When GdAs (Fm-3m, NaCl type) is measured, the magnetic order is antiferromagnetic. When TlMnF4 (powder) is measured, the magnetic order is antiferromagnetic. When PuRh3 is measured, the magnetic order is antiferromagnetic. Researchers measured NpC (Fm-3m, NaCl type, below 200 K) and found that its magnetic order is ferromagnetic. Researchers measured MnF3 (monoclinic) and found that its magnetic order is antiferromagnetic. When MnO (fcc cation lattice) is measured, the magnetic order is antiferromagnetic. Researchers measured TmNi2B2C (body-centred tetragonal) and found that its magnetic order is antiferromagnetic. When Dy (below 85 K; antiferromagnetic from 85 to 179 K) is measured, the magnetic order is ferromagnetic. When Fe4N (cubic) is measured, the magnetic order is ferromagnetic. Researchers measured Tb0.64Y0.36Sb (MnO-type magnetic structure) and found that its magnetic order is antiferromagnetic. Researchers measured Mn3Pt (Pm-3m, Cu3Au type) and found that its magnetic order is antiferromagnetic. Researchers measured CuV2O6 (α) and found that its magnetic order is antiferromagnetic. When Ho1.2Mo6S8 (Chevrel phase) is measured, the magnetic order is ferromagnetic. When Fe18Ni62B18Si2 (amorphous) is measured, the magnetic order is ferromagnetic. When FeOOH (powder, feroxyhite (δ'), large crystallites, probably from defect-related uncompensated spins) is measured, the magnetic order is ferrimagnetic. Researchers measured NdFe4As12 (filled skutterudite) and found that its magnetic order is ferromagnetic. Researchers measured GdSr2RuCu2O8 (powder) and found that its magnetic order is antiferromagnetic. Researchers measured DyAl2 (cubic Laves) and found that its magnetic order is ferromagnetic. When CeNiGe3 (Cmmm, SmNiGe3 type) is measured, the magnetic order is antiferromagnetic. When Rb2Co0.82Mg0.18F4 (I4/mmm, K2NiF4 type) is measured, the magnetic order is antiferromagnetic. When Cu50Mn25Al21Ga4 (Fm-3m, polycrystal, Cu2MnAl type Heusler, ribbon) is measured, the magnetic order is ferromagnetic. When Sr2CoO4 (I4/mmm, tetragonal layered perovskite) is measured, the magnetic order is ferromagnetic. Researchers measured KCuF3 (tetragonally distorted perovskite) and found that its magnetic order is antiferromagnetic. When FeNi (P4/mmm, L1_0, atomically ordered) is measured, the magnetic order is ferromagnetic.